Reported measurements

According to lab measurements, Ba2Ni2Fe12O22 (Y-type hexaferrite, 298 K) has a saturation magnetisation of 0.16 T. In the laboratory, Ni0.647Fe0.335Mo0.018 (3Mo-65Ni-Fe wt%) shows a saturation magnetisation of 1.2 T. In the laboratory, Ni66Co34 (film, 550 Å thick) shows a saturation magnetisation of 1 T. In the laboratory, MnBi (low-temperature phase, 293 K) shows a saturation magnetisation of 0.72 T. In the laboratory, BaFe12O19 (hexagonal ferrite, 298 K) shows a saturation magnetisation of 0.48 T. According to lab measurements, BaBi0.15(CoTi)1.2Fe9.45O19 (ceramic, M-type hexaferrite, bulk ceramic sintered at 900 C, not fully dense, fields up to 15 kOe, 298 K) has a saturation magnetisation of 0.27 T. In the laboratory, MnBi (0 K) shows a saturation magnetisation of 0.85 T. According to lab measurements, Fe2O3 (α, haematite, weak ferromagnetism of canted sublattices) has a saturation magnetisation of 0.0025 T. According to lab measurements, Ni0.6Fe0.4 has a saturation magnetisation of 1.5 T. In the laboratory, Er1.99Gd1.01Ga0.22Fe4.78O12 (Ia-3d, garnet) shows a saturation magnetisation of 0.015 T. According to lab measurements, Sr0.8La0.2Fe11.8Co0.2O19 (ceramic, M-type hexaferrite, La-Co-substituted, approximate, crystallites aligned along c, along c) has a saturation magnetisation of 0.45 T. In the laboratory, Co5Gd (298 K) shows a saturation magnetisation of 0.35 T. According to lab measurements, Fe (Im-3m, film, bcc, bulk magnetisation, 290 K) has a saturation magnetisation of 2.1 T. In the laboratory, Y3Fe5O12 (Ia-3d, garnet) shows a saturation magnetisation of 0.17 T. According to lab measurements, Fe2O3 (maghemite) has a saturation magnetisation of 0.52 T. According to lab measurements, FeF3 (weak net moment of antiferromagnet, 300 K) has a saturation magnetisation of 0.004 T.